Values from experiment

Experiments find that Ni4.77As2 (at 400 nm, orcelite, polished section) has a reflectance of 42.3 %.
Experiment gives Ni11As8 (at 470 nm, maucherite) a reflectance of 46.3 %.
Experiment gives Be (film, at 491.6 nm, evaporated film, possibly containing oxide or nitride) a reflectance of 42 %.
Experiment gives SnO2 (at 22000 nm, cassiterite, natural crystal, along c) a reflectance of 54 %.
Experiments find that CuSbS2 (Pnma, at 580 nm, chalcostibite, R2, natural mineral) has a reflectance of 41 %.
Experiment gives Bi (at 1000 nm, native bismuth, unpolarised, mean of many mineral grains) a reflectance of 69.2 %.
Experiments find that CuFeS2 (I-42d, at 589 nm, chalcopyrite) has a reflectance of 44.7 %.
Experiments find that Ag (at 10000 nm) has a reflectance of 99.5 %.
Experiments find that Cu3SbS4 (I-42m, at 546 nm, famatinite, R2, maximum reflectance of bireflectant section, in air) has a reflectance of 25 %.
Experiment gives Au (film, at 1500 nm, freshly evaporated) a reflectance of 98.2 %.
Experiment gives Au (film, at 200 nm) a reflectance of 22.5 %.
Experiment gives InP (at 12390 nm) a reflectance of 25 %.
Experiment gives V7S8 (P3221, at 589 nm, eliopoulosite, natural mineral, e' ray (partial extraordinary, not exactly along c)) a reflectance of 41.3 %.
Experiment gives Cu (at 2250 nm) a reflectance of 97 %.
Experiments find that Ag (at 546 nm, native silver) has a reflectance of 94.3 %.
Experiments find that Sn (at 589.3 nm, bulk) has a reflectance of 80 %.